Ni78Si10B12 (amorphous) was studied experimentally, and its Young's modulus equals 80 GPa.
As measured, Nb (bcc) is found to have a Young's modulus of 104.9 GPa.